Experimental results

- V (12 K): linear thermal expansion coefficient (measured) 0.058 10⁻⁶/K
- Fe4N (γ' antiperovskite, 4 to 293 K): linear thermal expansion coefficient (measured) 8.34 10⁻⁶/K
- Dy (273 to 373 K): linear thermal expansion coefficient (measured) 7.7 10⁻⁶/K
- La0.8Sr0.2FeO3 (ceramic, perovskite, in air, oxygen-deficient (3-delta), 573 to 1173 K): linear thermal expansion coefficient (measured) 12.6 10⁻⁶/K
- Li (recommended value, 293 K): linear thermal expansion coefficient (measured) 46 10⁻⁶/K
- Au (average value): linear thermal expansion coefficient (measured) 14.2 10⁻⁶/K
- Al (mean, mostly over 0-100 C): linear thermal expansion coefficient (measured) 23.1 10⁻⁶/K
- Ag (fcc, 800 K): linear thermal expansion coefficient (measured) 23.1 10⁻⁶/K